Measured properties

- Gd4Sb3 (anti-Th3P4 type (anti D7_3)): magnetic order (experimental) ferromagnetic
- BiFeO3 (G-type, canted with weak ferromagnetism, cycloidal modulation): magnetic order (experimental) antiferromagnetic
- FeCo2O4 (spinel): magnetic order (experimental) ferrimagnetic
- Pd0.9972Fe0.0028: magnetic order (experimental) ferromagnetic
- Fe2O3 (R-3c, hematite (α, corundum structure), below Morin transition; canted weak ferromagnet above it): magnetic order (experimental) antiferromagnetic
- ErMo6Se8 (Chevrel phase): magnetic order (experimental) antiferromagnetic
- Tb0.91Y0.09Sb: magnetic order (experimental) antiferromagnetic
- YMn2Ge2 (I4/mmm, polycrystal, ThCr2Si2 type): magnetic order (experimental) antiferromagnetic
- CuSO4: magnetic order (experimental) antiferromagnetic
- LaOFeAs (undoped parent compound, iron moments): magnetic order (experimental) antiferromagnetic
- Fe2O3 (α, below Morin transition at -13 C; weakly ferromagnetic above): magnetic order (experimental) antiferromagnetic
- Ca2CuO2Cl2 (tetragonal): magnetic order (experimental) antiferromagnetic
- La2CuO4 (oxygen stoichiometric): magnetic order (experimental) antiferromagnetic
- GdBa2Cu3O7 (ceramic, Gd sublattice, oxygen-deficient O7-x): magnetic order (experimental) antiferromagnetic
- Gd (canted): magnetic order (experimental) ferromagnetic
- HoB4 (P4/mbm, UB4 type): magnetic order (experimental) antiferromagnetic
- Fe2S3 (γ (spinel)): magnetic order (experimental) ferrimagnetic
- NdMnO3 (Pnma, orthorhombic perovskite, GdFeO3 type, A-type, slight spin canting with weak ferromagnetism): magnetic order (experimental) antiferromagnetic
- Tm3Al2: magnetic order (experimental) antiferromagnetic
- Fe0.515Rh0.485 (ordered alloy, 51.5 at% Fe): magnetic order (experimental) ferromagnetic
- MnGeO3 (high-pressure phase): magnetic order (experimental) antiferromagnetic
- U2Ga3 (orthorhombic): magnetic order (experimental) ferromagnetic
- CaFeAsF: magnetic order (experimental) antiferromagnetic
- Eu3Fe5O12 (garnet, non-collinear): magnetic order (experimental) ferrimagnetic
- Eu3O4: magnetic order (experimental) antiferromagnetic
- TiBe1.8Cu0.2: magnetic order (experimental) ferromagnetic
- FeOOH (feroxyhyte): magnetic order (experimental) ferrimagnetic
- DyVO4 (zircon type distorted below 13.8 K): magnetic order (experimental) antiferromagnetic
- MgFe2O4 (Fd-3m, spinel, partially inverse): magnetic order (experimental) ferrimagnetic
- DyMo6S8: magnetic order (experimental) antiferromagnetic
- Pr0.7Ca0.3MnO3 (coexists with charge order): magnetic order (experimental) antiferromagnetic
- Ho3Au9Sb: magnetic order (experimental) antiferromagnetic